Measured properties

By experiment, one obtains for Si3N4 (ceramic, β, HPHT-sintered bulk, load 0.3-2 N, nearly load-independent) a Vickers hardness of 20 GPa. By experiment, one obtains for Tl a Vickers hardness of 0.02 GPa. Measurements on WB yield a Vickers hardness of 35 GPa. Measurements on La2Zr2O7 (Fd-3m, ceramic, pyrochlore, 92.56% dense, sol-gel, sintered at 1600 C for 24 h, 298 K) yield a Vickers hardness of 8.68 GPa. By experiment, one obtains for TiC (film, CVD coating on WC-6%Co, 50 g load, CH4 flow 140 cm3/min) a Vickers hardness of 25.5 GPa. Measurements on Ti (P63/mmc, hcp, Meyer hardness, 1.08 HV) yield a Vickers hardness of 1.112 GPa. Measurements on Pd80Si20 (amorphous) yield a Vickers hardness of 3.25 GPa. Measurements on NbN yield a Vickers hardness of 14 GPa. Measurements on Si5.3Al0.7O0.7N7.3 (ceramic, β-sialon, HV30, hot-pressed) yield a Vickers hardness of 15.3 GPa. By experiment, one obtains for Al2O3 (ceramic, vacuum sintered) a Vickers hardness of 21.12 GPa. By experiment, one obtains for Zr0.8215Ca0.1785O1.8215 (cubic, 9 wt% CaO stabilized, 298 K) a Vickers hardness of 17.2 GPa. Measurements on Cu9Al4 (P-43m, D8_3) yield a Vickers hardness of 5.49 GPa. Measurements on VC (film, diffusion layer on steel, load 2 N) yield a Vickers hardness of 22.3 GPa. Measurements on TaC yield a Vickers hardness of 15.19 GPa. Measurements on TaC (cubic) yield a Vickers hardness of 18 GPa. Measurements on Cu9Al4 (polycrystal, γ, 49 N load) yield a Vickers hardness of 4.93 GPa. By experiment, one obtains for TiC a Vickers hardness of 27.44 GPa. By experiment, one obtains for Al2O3 (sapphire, 1 kgf load) a Vickers hardness of 17.4 GPa. By experiment, one obtains for TiC (Fm-3m, B1) a Vickers hardness of 28.5 GPa. Measurements on YbAl0.99Fe0.01B4 (298 K) yield a Vickers hardness of 16.8 GPa. Measurements on Al2O3 (ceramic, 99.9% pure, >99% dense, 22 um grains, MgO sintering aid) yield a Vickers hardness of 17.4 GPa. Measurements on Al2O3 (R-3c, ceramic, α (corundum), 500 g load, >99.9% purity, high density, 298 K) yield a Vickers hardness of 19.3 GPa. By experiment, one obtains for Al6Si2O13 (ceramic, mullite) a Vickers hardness of 16 GPa. By experiment, one obtains for Fe77Ga3P9.5C4B4Si2.5 (amorphous) a Vickers hardness of 8.7 GPa. By experiment, one obtains for SiC (ceramic, plasma pressure compacted at 1700 C, 99.8% dense) a Vickers hardness of 23.1 GPa. By experiment, one obtains for TiB2 (ceramic, 1 kg load, hot pressed at 2000 C without sinter additive) a Vickers hardness of 26.7 GPa. Measurements on Rh45Nb55 (amorphous) yield a Vickers hardness of 7.8 GPa. Measurements on Mo yield a Vickers hardness of 1.5 GPa. By experiment, one obtains for GaN ((0001) face, 0.5 N load, 30 s dwell, 298 K) a Vickers hardness of 10.2 GPa. Measurements on Si3N4 (ceramic, 99% dense, nanocrystalline, grain size 40-60 nm) yield a Vickers hardness of 22 GPa. Measurements on MgAl2O4 (Fd-3m, ceramic, spinel) yield a Vickers hardness of 15 GPa. By experiment, one obtains for Al2O3 (ceramic, 99% dense, 0.5 um grains) a Vickers hardness of 25 GPa.